composition	activation energy of ionic conduction (experimental) [eV]
Na4CaSi3O9 (polycrystal, effective activation energy, for Na)	1.25